Values from experiment

| formula | extinction coefficient, measured |
|---|---|
| SiC (at 193.7 nm, hexagonal, 298 K) | 1.42 |
| NiSi2 (film, at 619.9 nm, polycrystalline film) | 2.123 |